Values from experiment

composition, source, hole mobility [cm²/(V s)]
"CoSb3 (Im-3, 4e+17 carriers per cm³, skutterudite, p-type, 298 K)", lab-measured, 3445
"MnTe (3.6e+19 carriers per cm³, p-type, hole density as measured at 77 K, 307 K)", lab-measured, 7
"InSb (very lightly doped limit, 300 K)", lab-measured, 850
"PbS (Fm-3m, cubic, 77 K)", lab-measured, 15000
"BiCuSe0.90Te0.10O (polycrystal, 5.3e+18 carriers per cm³, Hall, 298 K)", lab-measured, 3.39
"Pb0.98Na0.02Te(MgTe)0.02 (1e+20 carriers per cm³, p-type, Hall, 298 K)", lab-measured, 90
"GeSe (Pnma, orthorhombic)", lab-measured, 70
"Cu2S (p-type, degenerate, stoichiometry varies)", lab-measured, 25
"GaP (F-43m, zincblende, Zn and Cd doped, 1-6e16 cm-3, 300 K)", lab-measured, 120
"AlSb (highest value obtained, drift, 300 K)", lab-measured, 400
"GaN (P63mc, film, 7e+17 carriers per cm³, wurtzite, p-type, Mg-doped, on sapphire, Hall)", lab-measured, 17
"ZnAs2 (monoclinic, 300 K)", lab-measured, 50
"La1.85Sr0.15CuO4 (Hall, 300 K)", lab-measured, 0.75
"SiC (4H, along c, 298 K)", lab-measured, 120
"SiC (P63mc, film, 1e+17 carriers per cm³, 4H, p-type, Al-doped epilayer)", lab-measured, 99
"SiC (P63mc, 6H, doping about 1e16 cm-3)", lab-measured, 90